Measured properties

According to lab measurements, La0.9Sc0.1B6 (polycrystal, 100 g load) has a microindentation hardness of 2994 kgf/mm².
In the laboratory, WSi2 (I4/mmm, tetragonal, MoSi2 type, 50 g load) shows a microindentation hardness of 1260 kgf/mm².
In the laboratory, V3B4 (50 g load) shows a microindentation hardness of 2350 kgf/mm².
In the laboratory, Al3Mg2 (polycrystal, β, 50 g load) shows a microindentation hardness of 240 kgf/mm².
According to lab measurements, La5Si3 (load 30-80 g) has a microindentation hardness of 592 kgf/mm².
In the laboratory, CoSi2 (Fm-3m, cubic) shows a microindentation hardness of 580 kgf/mm².
In the laboratory, ZrC (cubic) shows a microindentation hardness of 1830 kgf/mm².
In the laboratory, TaN (7.3% N, load 50 g) shows a microindentation hardness of 1060 kgf/mm².
According to lab measurements, Fe (film, thick vapour deposit, 298 K) has a microindentation hardness of 250 kgf/mm².
In the laboratory, VC (50 g load) shows a microindentation hardness of 2800 kgf/mm².
According to lab measurements, HoB12 (Fm-3m, UB12 type, 100 g load, 10 s loading time, 293 K) has a microindentation hardness of 2700 kgf/mm².
In the laboratory, BaFe12O19 (P63/mmc, magnetoplumbite, given as Vickers/Knoop) shows a microindentation hardness of 1100 kgf/mm².
According to lab measurements, ZrN (fcc) has a microindentation hardness of 1990 kgf/mm².
In the laboratory, CuB40 (R-3m, 50 g load) shows a microindentation hardness of 4180 kgf/mm².
In the laboratory, TiN (Fm-3m, B1, 50 g load) shows a microindentation hardness of 2450 kgf/mm².
In the laboratory, MoC (η) shows a microindentation hardness of 2200 kgf/mm².
In the laboratory, ZnSe ((0001) face, loads of 30 and 100 g) shows a microindentation hardness of 183 kgf/mm².
In the laboratory, Au (film, electrodeposited from neutral bath, 25 g load) shows a microindentation hardness of 30 kgf/mm².
In the laboratory, KCl0.29Br0.71 shows a microindentation hardness of 20.9 kgf/mm².
In the laboratory, HfC (fcc) shows a microindentation hardness of 2700 kgf/mm².
In the laboratory, InP shows a microindentation hardness of 540 kgf/mm².
In the laboratory, TiB2 (hexagonal) shows a microindentation hardness of 3480 kgf/mm².
In the laboratory, Al2O3 (R-3c, ceramic, corundum, sintered, density 3.8-3.9 g/cm3) shows a microindentation hardness of 2800 kgf/mm².
In the laboratory, C (Fd-3m, diamond) shows a microindentation hardness of 10600 kgf/mm².